Values from experiment

According to lab measurements, TaB (293 K) has a resistivity of 100 μΩ cm. According to lab measurements, Ni3N (hexagonal) has a resistivity of 75 μΩ cm. In the laboratory, TaC0.73 (298 K) shows a resistivity of 155 μΩ cm. According to lab measurements, Os (293 K) has a resistivity of 9.24 μΩ cm.